{"formula": "K (298 K)", "source": "lab-measured", "cohesive energy [kJ/mol]": 89.24}
{"formula": "Mg (atomisation enthalpy)", "source": "lab-measured", "cohesive energy [kJ/mol]": 147}
{"formula": "Ru (P63/mmc, hcp, sublimation enthalpy at 298 K, 298 K)", "source": "lab-measured", "cohesive energy [kJ/mol]": 642.7}
{"formula": "PbCl2 (standard enthalpy of atomisation at 298 K, 298 K)", "source": "lab-measured", "cohesive energy [kJ/mol]": 797.8}
{"formula": "Fe (enthalpy of sublimation at 25 C, 298 K)", "source": "lab-measured", "cohesive energy [kJ/mol]": 405}
{"formula": "C (atomisation enthalpy at 298 K, 298 K)", "source": "lab-measured", "cohesive energy [kJ/mol]": 716.68}
{"formula": "Cd (standard enthalpy of atomization, 298 K)", "source": "lab-measured", "cohesive energy [kJ/mol]": 112}
{"formula": "Pb (enthalpy of atomization at 298 K, 298 K)", "source": "lab-measured", "cohesive energy [kJ/mol]": 196}